Laboratory data

## NaBr (anion vacancy, migration enthalpy, for Br)
Experimental results
vacancy migration energy: 1.2 eV

## Mo (Im-3m, bcc, self-diffusion energy minus vacancy formation energy)
Experimental results
vacancy migration energy: 1.7 eV

## Al (monovacancy)
Experimental results
vacancy migration energy: 0.6 eV

## NaF (analysis without long-range electrostatic interactions, for Na)
Experimental results
vacancy migration energy: 0.97 eV

## AgCl (Fm-3m, rocksalt, Debye-Hückel defect interactions included, for Ag)
Experimental results
vacancy migration energy: 0.26 eV

## Cu0.9Zn0.1 (α-brass, from twice the 0.4 eV slope under 30 keV Ne bombardment, recombination regime)
Experimental results
vacancy migration energy: 0.8 eV

## Ag0.9125Zn0.0875 (activation energy of annealing in quenched alloy, attributed to monovacancy migration)
Experimental results
vacancy migration energy: 0.62 eV

## KCl (analysis without long-range Coulomb interactions, for Cl)
Experimental results
vacancy migration energy: 0.82 eV

## Fe
Experimental results
vacancy migration energy: 0.55 eV

## CsI (anion vacancy motion enthalpy, for I)
Experimental results
vacancy migration energy: 0.3 eV

## Si (simple lattice vacancy, approximate value)
Experimental results
vacancy migration energy: 0.33 eV

## Au (stage III activation energy, ascribed to single vacancies)
Experimental results
vacancy migration energy: 0.86 eV